Laboratory data

Researchers measured PdAs2 (Pa-3, pyrite, 298 K) and found that its unit cell is a = 5.986 Å.